Values from experiment

## Tl6As15S25 (P21/c, imhofite, calculated from X-ray cell)
Measured results
density: 4.4 g/cm³

## LiNbO3 (293 K)
Measured results
density: 4.6 g/cm³

## As2S3 (amorphous, 290 K)
Measured results
density: 3.3 g/cm³

## VC (face-centred cubic)
Measured results
density: 5.8 g/cm³

## Ag0.93Cu1.07S (form II (hexagonal), 373 K)
Measured results
density: 6.3 g/cm³

## Fe3(PO4)2(H2O)4 (ludlamite, specific gravity)
Measured results
density: 3.1 g/cm³

## NH3OHCl (monoclinic, 293 K)
Measured results
density: 1.7 g/cm³

## Zn0.6Cu0.4Cr0.5Fe1.5O4 (Fd-3m, powder, cubic spinel, X-ray density)
Measured results
density: 5.4 g/cm³

## Ni0.936Ti0.064 (polycrystal, 293 K)
Measured results
density: 8.7 g/cm³

## TiCl3 (298 K)
Measured results
density: 2.7 g/cm³

## NaB5O8(H2O)5 (sborgite, monoclinic, given as specific gravity)
Measured results
density: 1.7 g/cm³

## Po (298 K)
Measured results
density: 9.3 g/cm³

## Ca(H2PO4)2(H2O) (P-1, calculated from unit cell, 298 K)
Measured results
density: 2.2 g/cm³

## Ca (298 K)
Measured results
density: 1.6 g/cm³

## CuLa3SnSe7 (hexagonal, calculated from X-ray cell)
Measured results
density: 6.1 g/cm³

## PbF2 (Pnma, orthorhombic)
Measured results
density: 8.4 g/cm³